Experimental results

When SeO2 (tetragonal) is measured, the unit cell is a = 8.37 Å, c = 5.062 Å.
When In2Te3 (α, cubic, sphalerite type) is measured, the unit cell is a = 6.158 Å.
Researchers measured Ho2O2SO4 (powder) and found that its unit cell is a = 13.291 Å, b = 4.135 Å, c = 8.003 Å.
When RbMnCl3 (P63/mmc, powder, hexagonal, hexagonal BaTiO3 type) is measured, the unit cell is c = 17.798 Å.
Researchers measured Rb2Sn2S8 (α, monoclinic) and found that its unit cell is a = 9.788 Å, b = 9.978 Å, c = 14.36 Å.
When Ba2GeS4 (orthorhombic) is measured, the unit cell is c = 12.23 Å.
Researchers measured Fe (Fm-3m, γ, fcc, 1189 K) and found that its unit cell is a = 3.654 Å.
When MnB (FeB type) is measured, the unit cell is a = 5.56 Å, b = 2.977 Å, c = 4.145 Å.
Researchers measured KZr2(PO4)3 (R-3c, hexagonal axes) and found that its unit cell is a = 8.71 Å, c = 23.89 Å.
When Np (α, orthorhombic, 293 K) is measured, the unit cell is b = 4.887 Å, c = 6.663 Å.
When KAl2(AlSi3O10)(OH)2 (muscovite) is measured, the unit cell is a = 5.212 Å, b = 9.042 Å, c = 20.084 Å.
When NaCl is measured, the unit cell is a = 5.629 Å.
Researchers measured La2O2S (P-3m1, La2O3 type) and found that its unit cell is c = 6.894 Å.
Researchers measured CrTm2S4 (orthorhombic) and found that its unit cell is a = 12.509 Å, b = 12.397 Å, c = 7.507 Å.
When Dy2Ni15B9 (298 K) is measured, the unit cell is a = 15.895 Å, b = 11.573 Å, c = 11.229 Å.
Researchers measured KAlSi2O6(H2O) (potassium analcite, cubic, synthetic hydrated leucite) and found that its unit cell is a = 13.79 Å.
Researchers measured NaK2BP2 (monoclinic) and found that its unit cell is a = 12.561 Å, b = 5.003 Å, c = 12.092 Å.
When Nd4Si3S12 (rhombohedral) is measured, the unit cell is a = 19.06 Å, c = 7.9 Å.
Researchers measured Ba3(FeF6)2 (tetragonal) and found that its unit cell is a = 14.58 Å, c = 7.68 Å.
Researchers measured Pb(Ni0.3333Sb0.6667)0.06(Zr0.52Ti0.48)0.94O3 (powder, tetragonal perovskite, calcined powder, coexisting rhombohedral phase) and found that its unit cell is a = 4.039 Å, c = 4.102 Å.
When Fe2As (P4/nmm, Cu2Sb type) is measured, the unit cell is a = 3.627 Å, c = 5.973 Å.
Researchers measured LaF3 (powder, tysonite) and found that its unit cell is c = 7.352 Å.
When TlAl(SO4)2(H2O)12 (alum) is measured, the unit cell is a = 12.231 Å.
When MoC0.50 (α-Mo2C, orthorhombic) is measured, the unit cell is a = 4.733 Å, b = 6.034 Å, c = 5.206 Å.